NaSm3SiS7 (hexagonal, calculated from cell) | experimental | density 4.9 g/cm³
U3Si5 (hexagonal) | experimental | density 9.2 g/cm³
Ca3(PO4)2 (ceramic, described as dense) | experimental | density 3.1 g/cm³
BP (F-43m, zincblende) | experimental | density 2.9 g/cm³
In (293 K) | experimental | density 7.3 g/cm³
Ba3AlAs3 (orthorhombic, from X-ray cell, 200 K) | experimental | density 4.9 g/cm³
NbGe2 (P6222, CrSi2 type) | experimental | density 8.3 g/cm³
La (Fm-3m, β, fcc (A1), 298 K) | experimental | density 6.2 g/cm³